Experiments find that Ge (n-type doped, substrate measured beneath Ge:Mn film, 320 K) has a thermal conductivity of 57.7 W/(m K).

Experiments find that Hf (P63/mmc, hcp, 473 K) has a thermal conductivity of 21.5 W/(m K).

Experiment gives TiC (298 K) a thermal conductivity of 22 W/(m K).

Experiments find that Dy2Zr2O7 (Fm-3m, ceramic, fluorite, 1073 K) has a thermal conductivity of 1.34 W/(m K).

Experiment gives Pd (600 K) a thermal conductivity of 75.5 W/(m K).

Experiments find that YScO3 (Ia-3, cubic sesquioxide, undoped) has a thermal conductivity of 4.1 W/(m K).

Experiment gives Cu (373 K) a thermal conductivity of 378 W/(m K).

Experiment gives BN (film, cross-plane, 0.5-2.0 um sputtered film on silicon) a thermal conductivity of 0.32 W/(m K).